Measured properties

According to lab measurements, Tb (α, along c, 298 K) has a linear thermal expansion coefficient of 12 10⁻⁶/K. In the laboratory, Na (mean linear, 273 to 373 K) shows a linear thermal expansion coefficient of 71 10⁻⁶/K. In the laboratory, PbS (cubic, 300 K) shows a linear thermal expansion coefficient of 20 10⁻⁶/K. In the laboratory, BaZr0.8Y0.2O3 (ceramic, cubic perovskite, ambient or dry air, oxygen-deficient (3-delta), 373 to 1173 K) shows a linear thermal expansion coefficient of 8.2 10⁻⁶/K. In the laboratory, Al2O3 (R-3c, sapphire, along c, 298 to 373 K) shows a linear thermal expansion coefficient of 7 10⁻⁶/K. According to lab measurements, Be (I-70A commercial grade) has a linear thermal expansion coefficient of 11 10⁻⁶/K. In the laboratory, Si3N4 (α, 293 to 1693 K) shows a linear thermal expansion coefficient of 3 10⁻⁶/K. In the laboratory, HfMgMo3O12 shows a linear thermal expansion coefficient of 1 10⁻⁶/K. In the laboratory, ZnSe (CVD, Raytheon Raytran, 473 K) shows a linear thermal expansion coefficient of 8.3 10⁻⁶/K. According to lab measurements, SiC (reinforcement material) has a linear thermal expansion coefficient of 4 10⁻⁶/K. In the laboratory, Mg (in the basal plane, 293 to 473 K) shows a linear thermal expansion coefficient of 27 10⁻⁶/K. In the laboratory, Se (gray hexagonal) shows a linear thermal expansion coefficient of 37 10⁻⁶/K. In the laboratory, SrFe12O19 (P63/mmc, magnetoplumbite, along c, 293 K) shows a linear thermal expansion coefficient of 12 10⁻⁶/K. In the laboratory, GeO2 (P42/mnm, rutile, along c, 298 K) shows a linear thermal expansion coefficient of 1.7 10⁻⁶/K. In the laboratory, CaO (300 to 1000 K) shows a linear thermal expansion coefficient of 12 10⁻⁶/K. According to lab measurements, Lu2Si2O7 (thortveitite, type C, Ce-doped, along b) has a linear thermal expansion coefficient of 4.9 10⁻⁶/K.